Measured properties

- Ni (fcc, 373 K): thermal conductivity (measured) 83 W/(m K)
- Al2O3 (R-3c, α, corundum, 298 K): thermal conductivity (measured) 42 W/(m K)
- Cr (Im-3m, bcc, 300 K): thermal conductivity (measured) 94 W/(m K)
- Al6Si2O13 (mullite, 773 K): thermal conductivity (measured) 4 W/(m K)
- FeTiO3 (ilmenite, 293 K): thermal conductivity (measured) 2.2 W/(m K)
- BeO (ceramic, nominally 99.5% pure, 293 K): thermal conductivity (measured) 280 W/(m K)
- Zn (373 K): thermal conductivity (measured) 110 W/(m K)
- SiO2 (amorphous, 473 K): thermal conductivity (measured) 1.5 W/(m K)
- Al2O3 (ceramic, purity above 99.5%, 1773 K): thermal conductivity (measured) 7 W/(m K)
- GdMgAl11O19 (magnetoplumbite, 1073 K): thermal conductivity (measured) 1.8 W/(m K)
- Zn (573 K): thermal conductivity (measured) 104 W/(m K)
- BeO (P63mc, ceramic, wurtzite, 1273 K): thermal conductivity (measured) 20 W/(m K)
- K (Im-3m, bcc): thermal conductivity (measured) 99 W/(m K)
- SiO2 (amorphous, fused silica, 373 K): thermal conductivity (measured) 1.5 W/(m K)
- Bi2Te2.7Se0.3 (polycrystal, n-type, bulk, 30 um grains, 300 K): thermal conductivity (measured) 1.6 W/(m K)
- BaY2F8 (along b, 101 K): thermal conductivity (measured) 9.7 W/(m K)
- CaF2 (fluorite, 311 K): thermal conductivity (measured) 9.2 W/(m K)
- Ti: thermal conductivity (measured) 21 W/(m K)
- Bi2TeSe2 (n-type): thermal conductivity (measured) 1.4 W/(m K)
- SiO2 (amorphous, bulk oxide): thermal conductivity (measured) 1.4 W/(m K)
- Cu (6N purity, residual resistance ratio 7500, maximum, 8 K): thermal conductivity (measured) 30000 W/(m K)
- Gd2Zr2O7 (1473 K): thermal conductivity (measured) 1.9 W/(m K)
- Ba7.72Ga13.96Si32.32 (Pm-3n, polycrystal, 1.4e+21 carriers per cm³, type-I clathrate, total, n-type, sintered, 298 K): thermal conductivity (measured) 2.1 W/(m K)
- Fe2V0.9Zr0.1Al0.8Si0.2 (Heusler, total): thermal conductivity (measured) 10 W/(m K)
- Al (293 K): thermal conductivity (measured) 229 W/(m K)
- Ag3CuS2 (polycrystal, below 110 K structural transition, sample with some pores, 100 K): thermal conductivity (measured) 0.3 W/(m K)
- Al2O3 (298 K): thermal conductivity (measured) 36 W/(m K)
- Al2O3 (ceramic, 99.5% pure, over 98% dense, 293.15 K): thermal conductivity (measured) 33 W/(m K)
- Sm (polycrystal, 573.2 K): thermal conductivity (measured) 14 W/(m K)
- CaB6 (293 K): thermal conductivity (measured) 23 W/(m K)
- (Ca2CoO3.34)0.614(CoO2) (polycrystal, misfit-layered Ca3Co4O9, 300 K): thermal conductivity (measured) 0.98 W/(m K)
- Ni0.78Cr0.22 (473 K): thermal conductivity (measured) 16 W/(m K)